- SbAs (R-3m, at 640 nm, stibarsen, R2 of bireflectance pair, polished section): reflectance (measured) 65.8 %
- Cu5FeS4 (at 589 nm, bornite): reflectance (measured) 24.5 %